SrS (Fm-3m, NaCl type, absorption edge, 300 K) | lab-measured | optical gap 4.1 eV
Ga2Se3 (β, indirect, 300 K) | lab-measured | optical gap 2.0 eV